As measured, ZnS (polycrystal) is found to have a Vickers hardness of 1.9 GPa.
C (diamond) was studied experimentally, and its Vickers hardness equals 88.2 GPa.
As measured, C (Fd-3m, (001) face, diamond, synthetic, about 0.1 ppm nitrogen, indenter diagonals along <100>, along [100]) is found to have a Vickers hardness of 131 GPa.
SiC was studied experimentally, and its Vickers hardness equals 27 GPa.
ZrO2 (ceramic, pressureless sintered with 3 wt% Y2O3) was studied experimentally, and its Vickers hardness equals 10.8 GPa.
As measured, SiO2 (quartz) is found to have a Vickers hardness of 10 GPa.
As measured, B4C (ceramic, approximate, 298 K) is found to have a Vickers hardness of 35 GPa.
As measured, Zn (polycrystal, nanocrystalline, maximum at 11.4 nm grain size, 300 K) is found to have a Vickers hardness of 1.12 GPa.
As measured, KH2PO4 (tetragonal, third-harmonic (tripler) cut plane, 0.1 N load, indenter diagonal 45 deg from [100], softest direction, 298 K) is found to have a Vickers hardness of 1.31 GPa.
As measured, Si3N4 is found to have a Vickers hardness of 16.86 GPa.
As measured, Ca5(PO4)3F (apatite, microhardness) is found to have a Vickers hardness of 5.4 GPa.
As measured, VC0.88 is found to have a Vickers hardness of 29 GPa.
As measured, TaC (cubic) is found to have a Vickers hardness of 18 GPa.
As measured, VC (50 g load) is found to have a Vickers hardness of 29 GPa.
As measured, Cu57Zr43 (amorphous) is found to have a Vickers hardness of 5.292 GPa.
ScNi3B0.5 (Pm-3m) was studied experimentally, and its Vickers hardness equals 4.6 GPa.
Ta3B4 was studied experimentally, and its Vickers hardness equals 33 GPa.
As measured, Ti0.2Nb0.2Ta0.2Mo0.2W0.2Si2 (ceramic, hexagonal) is found to have a Vickers hardness of 12 GPa.
As measured, Ti2AlC (polycrystal, solid-liquid reaction synthesis, 298 K) is found to have a Vickers hardness of 2.8 GPa.
As measured, Si (mean of four float-zone wafers, 293 K) is found to have a Vickers hardness of 9.9 GPa.
MoSi2 (polycrystal, tetragonal, hot pressed, average over loads of 5 to 50 kgf) was studied experimentally, and its Vickers hardness equals 8.7 GPa.
CuAl2 (θ, load-independent, from 0.5-49 N load series) was studied experimentally, and its Vickers hardness equals 3.94 GPa.
As measured, B (crystalline boron) is found to have a Vickers hardness of 46.9 GPa.
As measured, Si3N4 (ceramic, β, hot-pressed at 1800 C, glassy phase, load over projected area) is found to have a Vickers hardness of 15.9 GPa.